Experimental results

- V (bcc, small H concentration, for H): activation energy of diffusion (measured) 0.045 eV
- CdF2 (vacancy mechanism, for F, 543 to 913 K): activation energy of diffusion (measured) 0.39 eV
- Ca3Si2O7 (β, for Ca, 1273 to 1533 K): activation energy of diffusion (measured) 3.1656 eV
- Si (intrinsic diffusion conditions, for B): activation energy of diffusion (measured) 3.69 eV
- Fe (α (bcc), for C, 300 to 320 K): activation energy of diffusion (measured) 0.85609 eV
- Ge (for Fe): activation energy of diffusion (measured) 1.08 eV
- Si (for P, along [111], 1223 to 1508 K): activation energy of diffusion (measured) 3.69 eV
- Fe2O3 (α, includes thermal vacancy formation, for Fe): activation energy of diffusion (measured) 4.9 eV
- Si (intrinsic, for Al): activation energy of diffusion (measured) 3.5 eV
- Si (for As): activation energy of diffusion (measured) 3.87 eV
- InP (for In, 1111 to 1253 K): activation energy of diffusion (measured) 3.85 eV
- NaBr (above 450 C, for Br): activation energy of diffusion (measured) 2.02 eV
- GaAs (high ambient arsenic pressure, for S, 1173 to 1473 K): activation energy of diffusion (measured) 2.6 eV
- Ta (effective, alloy with 0.3 at.% D and 0.9 at.% N, for D, 210 to 300 K): activation energy of diffusion (measured) 0.16 eV
- Si (interstitial component, for Pd, 975 to 1593 K): activation energy of diffusion (measured) 0.22 eV
- W (for Th, 2273 K): activation energy of diffusion (measured) 5.2037 eV